Researchers measured CsHSeO4 (mean, O coordinated by two metal atoms, not H-bonded, for Se-O) and found that its bond length is 1.6 Å.
Researchers measured RbCl (for Rb-Cl, 298 K) and found that its bond length is 3.3 Å.
Researchers measured MgO (for Mg-O) and found that its bond length is 2.1 Å.
When Sn0.9Mo4O6 (NaMo4O6 type, short apex-apex distance of paired chain, for Mo-Mo) is measured, the bond length is 2.6 Å.
Researchers measured La0.8Ca0.2MnO3 (Pnma, ceramic, orthorhombic perovskite, mean Mn-O distance, for Mn-O) and found that its bond length is 2 Å.
When AgCNO (rhombohedral, fulminate, for C-N) is measured, the bond length is 1.1 Å.
Researchers measured KAlSi3O8 (low microcline, mean over T2m tetrahedron, Pellotsalo, for Si-O) and found that its bond length is 1.6 Å.
Researchers measured Ba0.975La0.01667TiO3 (Ti-O2 bond, for Ti-O) and found that its bond length is 2 Å.